Task: give the experimental result for SiO2 (high quartz (hexagonal), high-temperature form, stable 573-870 C).
Answer: density 2.5 g/cm³

Q: What density has been measured for NH4Ce(SO4)2(H2O)4 (monoclinic, 303 K)?
A: 2.5 g/cm³.

Q: What density has been measured for FeWO4 (P2/c, ferberite (wolframite type), X-ray density, 298 K)?
A: 7.5 g/cm³.

Task: give the experimental result for Y3Al5O12 (garnet, 298 K).
Answer: density 4.5 g/cm³